Laboratory data

## GaAs (for Cu)
Experimental results
defect level above the valence band: 0.24 eV

## CdTe (acceptor, second ionisation level (-/2-), for Cd vacancy)
Experimental results
defect level above the valence band: 0.23 eV

## GaAs (acceptor, substitutional, for Mn)
Experimental results
defect level above the valence band: 0.11 eV

## GaP (first acceptor, substitutional, for Fe)
Experimental results
defect level above the valence band: 0.82 eV